Experimental results

AgCuS (stromeyerite, natural mineral, mean) | measured | Vickers hardness 41 kgf/mm²
AuCu3 (Pm-3m, auricupride, 10 g load, natural mineral) | measured | Vickers hardness 54 kgf/mm²
Cr (film, approximate, as-deposited hard chrome plating about 100 um thick on stainless steel) | measured | Vickers hardness 780 kgf/mm²
Al (polycrystal, hot-pressed from powder, unreinforced matrix) | measured | Vickers hardness 64 kgf/mm²
Cu2S (chalcocite, natural mineral, 100 g load) | measured | Vickers hardness 84 kgf/mm²
(ZrO2)0.97(Y2O3)0.03 (ceramic, tetragonal, 3Y-TZP, 97.5% dense, before ageing) | measured | Vickers hardness 1320 kgf/mm²
Rh (annealed, high purity, 298 K) | measured | Vickers hardness 110 kgf/mm²
Mo2C (cph (L'_3), 100 g load) | measured | Vickers hardness 1630 kgf/mm²
CuCoFeNi | measured | Vickers hardness 157 kgf/mm²
PbAgSb3S6 (andorite, 25 g load, 10 indentations, natural mineral grain) | measured | Vickers hardness 171 kgf/mm²
SiC (load 0.05 kgf, 663 K) | measured | Vickers hardness 2510 kgf/mm²
Ti50Nb35Si15 (amorphous, melt-quenched ribbon, 100 g load) | measured | Vickers hardness 625 kgf/mm²
(Ni0.75Si0.08B0.17)99Al1 (amorphous, melt-spun wire) | measured | Vickers hardness 780 kgf/mm²
Cr2N (hexagonal) | measured | Vickers hardness 2200 kgf/mm²
Mo0.812W0.188 (300 K) | measured | Vickers hardness 201 kgf/mm²
Er (hcp) | measured | Vickers hardness 70 kgf/mm²
SiC (microhardness, 50 g load) | measured | Vickers hardness 3500 kgf/mm²
ThC2 (microhardness, HV 0.05 load) | measured | Vickers hardness 600 kgf/mm²
VC (film, HV0.02, pack-diffusion layer on 42CrMo4 steel) | measured | Vickers hardness 2540 kgf/mm²
Mo0.9669Ir0.0331 (300 K) | measured | Vickers hardness 439 kgf/mm²
Au (fcc) | measured | Vickers hardness 25 kgf/mm²
Ti (high purity, 30 mass ppm O) | measured | Vickers hardness 85 kgf/mm²
Pt0.826Rh0.174 (polycrystal, nominal 10 wt% Rh, 298 K) | measured | Vickers hardness 90 kgf/mm²
NiAs2 (rammelsbergite) | measured | Vickers hardness 712 kgf/mm²
CrN (Fm-3m, rock salt) | measured | Vickers hardness 1090 kgf/mm²
B4C (approximate value, abrasive grain) | measured | Vickers hardness 2900 kgf/mm²
Pd0.953Ru0.047 (polycrystal, annealed 1000 C, quenched, 5 kg load) | measured | Vickers hardness 126 kgf/mm²
Ni (polycrystal, 96.2% dense, field-sintered powder) | measured | Vickers hardness 228 kgf/mm²
EuSe (load-corrected true hardness) | measured | Vickers hardness 112 kgf/mm²
Al5Nb34Ti25V5Zr31 (bcc) | measured | Vickers hardness 323 kgf/mm²
Nb0.2Ta0.8 (polycrystal, HV 0.2, sintered, cross-rolled to 0.25 mm, annealed 1170 °C 35 min) | measured | Vickers hardness 117 kgf/mm²
Ag (fcc, annealed) | measured | Vickers hardness 25 kgf/mm²